Measured properties

H2O (ice, across O-H...O hydrogen bond, for O-O) was studied experimentally, and its bond length equals 2.8 Å. As measured, Zn2Mo3O8 (Mo1-O1 bond, for Mo-O) is found to have a bond length of 2.1 Å. Zn0.836Mg0.164Fe(SO4)2(OH)(H2O)7 (zincobotryogen, mean over S(1)O4 tetrahedron, for S-O) was studied experimentally, and its bond length equals 1.5 Å. Ac (for Ac-Ac) was studied experimentally, and its bond length equals 3.8 Å. PuOF (fluorite structure, metal to anion, O and F not distinguished, for Pu-O/F) was studied experimentally, and its bond length equals 2.5 Å. As measured, Cs2H2P2O7 (acidic O-H in hydrogen bond, for O-H) is found to have a bond length of 1.1 Å. As measured, Zr70Ni10Pt20 (amorphous, for Pt-Pt) is found to have a bond length of 3.3 Å. LiFePO4 (Pnma, olivine, to O(2) site, for P-O) was studied experimentally, and its bond length equals 1.5 Å. Gd2Fe17 (P63/mmc, powder, Th2Ni17 type, quenched, for Gd-Fe) was studied experimentally, and its bond length equals 3 Å. As measured, TiO2 (I41/amd, anatase, four shorter bonds of distorted octahedron, for Ti-O) is found to have a bond length of 1.9 Å. ZnTe (zincblende, for Zn-Te, 298 K) was studied experimentally, and its bond length equals 2.6 Å. As measured, Pa (I4/mmm, A6, for Pa-Pa, 298 K) is found to have a bond length of 3.2 Å. As measured, (ClS)2N(MoCl5(NSCl)) (P21/c, Cl(1), shortest of five Mo-Cl bonds in anion, for Mo-Cl) is found to have a bond length of 2.3 Å. MgO (mean M-X distance, for Mg-O) was studied experimentally, and its bond length equals 2.1 Å. As measured, Rb4Mo18Se20 (R-3, within Mo(3) triangle, for Mo-Mo) is found to have a bond length of 2.7 Å. As measured, PbGd3Nb6Cl15O6 (shortest of two, for Nb-O) is found to have a bond length of 2 Å. As measured, La1.85Sr0.15CuO4 (equatorial, in CuO2 layers, for Cu-O, 300 K) is found to have a bond length of 1.9 Å. As measured, U2N2Bi (I4/mmm, (Na0.25Bi0.75)2O2Cl type, for U-N) is found to have a bond length of 2.3 Å. K2ReCl6 (Fm-3m, J1_1 type, for K-Cl) was studied experimentally, and its bond length equals 3.5 Å. B (R-3m, β-rhombohedral, mean, around the six-coordinate single B atom, for B-B) was studied experimentally, and its bond length equals 1.7 Å. As measured, Fe2Zr (crystallographic value, for Fe-Fe) is found to have a bond length of 2.5 Å. U2N2Se (P-3m1, Ce2O2S type, mean of 4 bonds, for U-N) was studied experimentally, and its bond length equals 2.3 Å. GdCl3(H2O)6 (P2/c, monoclinic, Cl(2) site, for Gd-Cl) was studied experimentally, and its bond length equals 2.8 Å. FePTa4 (P4/mcc, Nb4CoSi type, for Fe-Fe) was studied experimentally, and its bond length equals 2.5 Å. As measured, Cs2UO2Cl4 (uranyl bond, electronic ground state, for U-O) is found to have a bond length of 1.8 Å. As measured, K2B4O7(H2O)4 (mean over BO4 tetrahedra, for B-O) is found to have a bond length of 1.5 Å. Fe4Al18Si8O46(OH)2 (C2/m, staurolite, mean of 6 bonds, Al1A site, for Al-O) was studied experimentally, and its bond length equals 1.9 Å. As measured, CaWO4 (I41/a, scheelite, shorter of two distances, for Ca-O) is found to have a bond length of 2.4 Å. Zn(S3N2O2)2(AsF6)2(SO2)2 (P21/c, O(1) site, for Zn-O) was studied experimentally, and its bond length equals 2.1 Å. As measured, TiAs (P63/mmc, powder, TiAs type, for As-Ti) is found to have a bond length of 2.6 Å. K1.75Pt(CN)4(H2O)1.5 (one of two inequivalent chain spacings, for Pt-Pt) was studied experimentally, and its bond length equals 3 Å. UAlMn (P63/mmc, MgZn2 type (C14), for U-U) was studied experimentally, and its bond length equals 3.2 Å.